Reported measurements

Experiment gives As2S3 (P21/c, orpiment, measured specific gravity) a density of 3.5 g/cm³.
Experiments find that Na2Pt(CN)4Br2(H2O)2 (Pnma) has a density of 3.1 g/cm³.
Experiment gives Al (rolled, printed as specific gravity) a density of 2.7 g/cm³.
Experiments find that BaCeO3 (tetragonal perovskite, theoretical density) has a density of 6.4 g/cm³.